formula	magnetic order (lab-measured)
USb0.85Te0.15 (Type IA, triple-k structure)	antiferromagnetic
Cr5S6 (polycrystal, NiAs type with ordered vacancies, below about 158 K; ferrimagnetic above)	antiferromagnetic
Eu3S4	ferromagnetic
GdBa2Cu3O7 (powder, Gd sublattice, moments along c)	antiferromagnetic
CeRhSi3	antiferromagnetic
La2MnNiO6 (B-site ordered perovskite)	ferromagnetic
Cr2BeO4 (orthorhombic)	antiferromagnetic
Dy2Co7B3	ferrimagnetic
Fe3Pt (Pm-3m, ordered Cu3Au type)	ferromagnetic
La0.35Pr0.35Sr0.3MnO3 (film, perovskite)	ferromagnetic
FeCr2O4 (spinel, spiral components at low temperature)	ferrimagnetic
DyVO4 (ferromagnetic sheets in ac-plane)	antiferromagnetic
Ca3Ru2O7 (Cmc21)	antiferromagnetic
CoCr2O4 (spinel, conical spiral)	ferrimagnetic
Ca2Fe2O5 (orthorhombic)	antiferromagnetic
CsMnBr3 (quasi-one-dimensional)	antiferromagnetic
DyTiO3 (powder, non-colinear, R moments in ab plane)	ferrimagnetic
Fe3Al (ordered superlattice)	ferromagnetic
Rh2Mn5Bi4 (face-centred cubic)	ferromagnetic
FeCo (Im-3m, bcc, atomically disordered)	ferromagnetic
FeNb3S6	antiferromagnetic
Nd3Co6Ni7B2	ferromagnetic
ErCo4B	ferrimagnetic
Fe2O3 (R-3c, hematite, below Morin transition near 260 K)	antiferromagnetic